Measured properties

Au (fcc, 273 K) | experimental | density 19.32 g/cm³
Pd0.8Rh0.2Te2 (P-3m1, polycrystal, CdI2 type) | experimental | density 8.27 g/cm³
Ag1.55Cu0.45S (II, cubic, X-ray density, 389 K) | experimental | density 6.736 g/cm³
FeCo (Permendur, nominal 50% Co) | experimental | density 8.3 g/cm³
Ca3Fe2(SiO4)3 (Ia-3d, andradite) | experimental | density 3.8 g/cm³
EuB6 | experimental | density 5 g/cm³
BeAl2O4 (chrysoberyl, synthetic alexandrite, Cr-bearing) | experimental | density 3.73 g/cm³
Cs2ZnGe3Te8 (orthorhombic, calculated from lattice parameters) | experimental | density 5.192 g/cm³
CsIO3 (perovskite type) | experimental | density 5.049 g/cm³
GaSb (773 K) | experimental | density 5.622 g/cm³
CsPbCl3 (Pm-3m, cubic perovskite, X-ray density, 323 K) | experimental | density 4.168 g/cm³
KNO3 (printed as relative density) | experimental | density 2.109 g/cm³